Measured properties

Experiments find that Nb (bcc, for Nb) has an activation energy of diffusion of 3.62 eV. Experiments find that HgTe (for Hg, 473 to 623 K) has an activation energy of diffusion of 0.6 eV. Experiments find that In2O3 (for O) has an activation energy of diffusion of 1.8 eV. Experiments find that InP (for Fe, 873 to 973 K) has an activation energy of diffusion of 3.4 eV.